Measurements on Ca2Al(OH)6AlSiO2(OH)4(H2O)3 (R-3m, strätlingite) yield a unit cell of a = 5.75 Å, c = 37.77 Å.

By experiment, one obtains for NiIn (Pm-3m, δ, B2, phase stable above 760 C) a unit cell of a = 3.06 Å.

Measurements on MgTe (wurtzite) yield a unit cell of a = 4.53 Å, c = 7.34 Å.

By experiment, one obtains for In2TiO5 (orthorhombic) a unit cell of a = 7.24 Å.

Measurements on InAs0.4Sb0.6 (melt-grown and zone refined) yield a unit cell of a = 6.34 Å.

Measurements on Tl6Ge2Te6 (triclinic) yield a unit cell of c = 10.38 Å.

Measurements on SiC (R3m, 27R) yield a unit cell of a = 3.08 Å, c = 68 Å.

By experiment, one obtains for La2O3 (P-3m1, 298 K) a unit cell of a = 3.94 Å, c = 6.14 Å.